{"formula": "LiTaO3", "source": "measured", "piezoelectric coefficient d22 [pC/N]": 8.5}
{"formula": "LiNa3(MoO4)2(H2O)6 (sign undetermined)", "source": "measured", "piezoelectric coefficient d22 [pC/N]": 2.5}
{"formula": "Li2SO4(H2O)", "source": "measured", "piezoelectric coefficient d22 [pC/N]": 18.3}
{"formula": "Pb(Mg0.3333Nb0.6667)0.67Ti0.33O3 (rhombohedral perovskite, 3m, single-domain, principal axes of 3m, 298 K)", "source": "measured", "piezoelectric coefficient d22 [pC/N]": 1340}
{"formula": "La2Ti2O7 (monoclinic layered perovskite, along b, 298 K)", "source": "measured", "piezoelectric coefficient d22 [pC/N]": 16}
{"formula": "Li2SO4(H2O) (Y-cut, thickness expansion)", "source": "measured", "piezoelectric coefficient d22 [pC/N]": 16}
{"formula": "Ca3(VO4)2 (R3c, II, trigonal)", "source": "measured", "piezoelectric coefficient d22 [pC/N]": -1.5}
{"formula": "Li2SO4(H2O) (monoclinic, point group 2)", "source": "measured", "piezoelectric coefficient d22 [pC/N]": 16.3}